Laboratory data

Measurements on Se (gray, hexagonal) yield a melting point of 217 °C.

By experiment, one obtains for ICl (β, metastable form) a melting point of 13.9 °C.

By experiment, one obtains for Ca a melting point of 850 °C.

By experiment, one obtains for Fe3Sb2 a melting point of 1015 °C.

Measurements on YAlO3 (Pnma, perovskite, Ce-doped) yield a melting point of 1875 °C.

By experiment, one obtains for MnCrF5 (incongruent (peritectic)) a melting point of 885 °C.

Measurements on LiAlSi4O10 (petalite) yield a melting point of 1400 °C.

By experiment, one obtains for PI3 (melt decomposes) a melting point of 61 °C.

By experiment, one obtains for KBr (Fm-3m, rock-salt) a melting point of 742 °C.

Measurements on NH4NO3 (solid) yield a melting point of 169 °C.

Measurements on V (approximate, 99.8% V) yield a melting point of 1900 °C.

Measurements on CrO2Cl2 yield a melting point of -96.5 °C.

Measurements on EuB6 yield a melting point of 2500 °C.

Measurements on CO2 (solid, at 5.2 atm, sublimes at 1 atm) yield a melting point of -56.6 °C.

By experiment, one obtains for PbSO4 (anglesite) a melting point of 1170 °C.

Measurements on Si yield a melting point of 1414 °C.

By experiment, one obtains for V2C (hcp) a melting point of 2200 °C.

By experiment, one obtains for Mn a melting point of 1238 °C.

By experiment, one obtains for Zn4Sb3 (γ) a melting point of 566 °C.

Measurements on KClO3 yield a melting point of 360 °C.

Measurements on Al2O3 (ruby) yield a melting point of 2040 °C.

By experiment, one obtains for SiBrF3 a melting point of -70.5 °C.

By experiment, one obtains for BeF2 a melting point of 535 °C.

By experiment, one obtains for CrCl3 (monoclinic) a melting point of 1150 °C.